As measured, CuInS2 (I-42d, chalcopyrite, from refractive index squared) is found to have an electronic permittivity of 6.3.
CdIn2S4 was studied experimentally, and its electronic permittivity equals 6.5.
As measured, MnS (γ) is found to have an electronic permittivity of 6.
AlSb (cubic) was studied experimentally, and its electronic permittivity equals 9.9.
Na0.65Ca0.35Al1.35Si2.65O8 (plagioclase (andesine), at optical frequencies) was studied experimentally, and its electronic permittivity equals 2.4.
CuBr (F-43m, zincblende) was studied experimentally, and its electronic permittivity equals 3.7.
TlCl (Pm-3m, CsCl type, square of refractive index extrapolated to infinite wavelength) was studied experimentally, and its electronic permittivity equals 5.1.
InN was studied experimentally, and its electronic permittivity equals 8.
SiC (P63mc, α, hexagonal, polytype uncertain) was studied experimentally, and its electronic permittivity equals 6.9.
InAs (cubic) was studied experimentally, and its electronic permittivity equals 12.
CdTe (from reflectivity near 600 cm-1) was studied experimentally, and its electronic permittivity equals 7.2.
KCoF3 (Pm-3m, cubic perovskite) was studied experimentally, and its electronic permittivity equals 2.2.
Pb0.83Sn0.17Te (Fm-3m, 1e+20 carriers per cm³, NaCl type, p-type, Drude fit, 77 K) was studied experimentally, and its electronic permittivity equals 35.
As measured, CdS (P63mc, wurtzite, along c) is found to have an electronic permittivity of 5.4.
HgSe (F-43m, zincblende) was studied experimentally, and its electronic permittivity equals 21.
As measured, BaSnO3 (Pm-3m, cubic perovskite) is found to have an electronic permittivity of 3.4.
GaN was studied experimentally, and its electronic permittivity equals 5.5.
As measured, AgI (F-43m, zincblende) is found to have an electronic permittivity of 4.9.
As measured, ZnO (P63mc, wurtzite, along c, 300 K) is found to have an electronic permittivity of 4.
As measured, PbS (298 K) is found to have an electronic permittivity of 17.
ZnO (P63mc, wurtzite, along a) was studied experimentally, and its electronic permittivity equals 3.7.
As measured, Sn (Fd-3m, α) is found to have an electronic permittivity of 24.
As measured, CsCl is found to have an electronic permittivity of 2.7.
Al0.2Ga0.8N (film, strained on GaN, in the basal plane) was studied experimentally, and its electronic permittivity equals 4.8.